## TiO2 (P42/mnm, at 589 nm, rutile, in the basal plane)
Measured results
refractive index: 2.6

## Ce(NO3)3(H2O)4 (at 589 nm, least principal value)
Measured results
refractive index: 1.5

## Be(OH)2 (at 589 nm, least principal value)
Measured results
refractive index: 1.5

## Ca4O3Br2(H2O)15 (at 589 nm, greatest principal value)
Measured results
refractive index: 1.6